Experimental results

formula & method & density [g/cm³] \\
\hline
Pt (polycrystal, thick wire) & experiment & 21.259 \\
UBe13 & experiment & 4.373 \\